Experiment gives W ((016) face) a work function of 4.4 eV. Experiments find that Cu (average over surfaces) has a work function of 4.5 eV. Experiment gives K (mean of several measurements) a work function of 2.1 eV. Experiment gives Na (bcc, printed beside the (100) row; possibly polycrystalline or film, orientation mark not legible) a work function of 2.8 eV. Experiments find that K (polycrystal, preferred literature value) has a work function of 2.3 eV. Experiments find that Pb (film, polycrystalline) has a work function of 4.2 eV. Experiment gives Ni2Si a work function of 4.9 eV. Experiment gives Te a work function of 5 eV. Experiment gives SnO2 (film, 10% Mg-doped, spin-coated) a work function of 5.5 eV. Experiment gives Au a work function of 5 eV. Experiments find that Pt ((100) face, hex reconstructed surface) has a work function of 5.8 eV.